composition, source, thermal conductivity [W/(m K)]
"Cu50Zr50 (amorphous, total, derived from measured thermal diffusivity, 298 K)", experimental, 6.4
Au (573 K), experimental, 299
"C (graphite, pyrolytic graphite, in the basal plane, 298 K)", experimental, 544
W (150 K), experimental, 192
"H2O (ice, 263 K)", experimental, 2.23
"Fe2O3 (hematite, 1073 K)", experimental, 3
"IrSb3 (polycrystal, skutterudite, lattice part, hot-pressed, 298 K)", experimental, 10.2
Pt (20 K), experimental, 451.5
"IrSb3 (Im-3, polycrystal, skutterudite, lattice part, hot-pressed, 298 K)", experimental, 10.2
"WSe2 (record low value, not typical of bulk crystal, along c)", experimental, 0.05
SiC, experimental, 170
"Al2O3 (ceramic, 99.8% pure, zero porosity, 293 K)", experimental, 28